Reported measurements

[lab-measured] V (chemical diffusion, for N, 333 to 2098 K): activation energy of diffusion = 35.46 kcal/mol
[lab-measured] Fe0.942Si0.058 (for Fe, 1240 to 1689 K): activation energy of diffusion = 52.2 kcal/mol
[lab-measured] Ti (polycrystal, β, high-activation-energy term of two-exponential fit, for P, 1218 to 1873 K): activation energy of diffusion = 56.5 kcal/mol
[lab-measured] KAlSi3O8 (sanidine, for Ar): activation energy of diffusion = 40 kcal/mol
[lab-measured] Co (polycrystal, from 1133 K up to Tc, for Mn): activation energy of diffusion = 55.5 kcal/mol
[lab-measured] Ni (chemical diffusion, 0-16.5 at% V, for V, 1373 to 1573 K): activation energy of diffusion = 59.2 kcal/mol
[lab-measured] Sn0.08Ti0.92 (β, interdiffusion, for Sn, 1363 to 1523 K): activation energy of diffusion = 29.8 kcal/mol
[lab-measured] Fe (Fm-3m, gamma, chemical diffusion, solid solution range, for P, 1523 to 1623 K): activation energy of diffusion = 69.8 kcal/mol